Experiments find that HgSe (for Hg-Se) has a bond length of 2.634 Å. Experiment gives NdBa2Cu3O6.85 (Pmmm, orthorhombic, Ba-O(1), for Ba-O) a bond length of 2.773 Å. Experiments find that K2ReBr6 (Fm-3m, J1_1 type, for K-Br) has a bond length of 3.672 Å. Experiments find that CaCl2(H2O)2 (Pbcn, for Ca-Cl) has a bond length of 2.737 Å. Experiments find that AgBr (Fm-3m, rock-salt, for Ag-Br) has a bond length of 2.884 Å. Experiment gives Ca3(PO4)2 (II, grand mean over phosphate tetrahedra, for P-O) a bond length of 1.54 Å. Experiment gives SiO2 (P42/mnm, stishovite, mean over MO6 octahedron, for Si-O) a bond length of 1.775 Å. Experiment gives Cu2Te (low-temperature, hP6, for Cu-Cu) a bond length of 2.33 Å.